Reported measurements

Co (spin-up electrons) by measurement -> electron mean free path 5.5 nm
Cu (film, epitaxial film, 293 K) by measurement -> electron mean free path 39 nm
Cu (polycrystal, coarse-grained) by measurement -> electron mean free path 44 nm